With a band gap of around 1.9 eV, Ga1.04In0.96P2 is a semiconductor.

What is the band gap of La3InO? It has none, as it is a metal.